Band gap
- Si: 1.12 eV
- SiC (α): 3.0 eV